Laboratory data

[experimental] SiO2 (amorphous, film): band gap = 8.1 eV